Measurements on Cr2N (298 K) yield a formation enthalpy of -126 kJ/mol.
By experiment, one obtains for CdCO3 (R-3c, G0_2 (calcite type), 298.15 K) a formation enthalpy of -751.9 kJ/mol.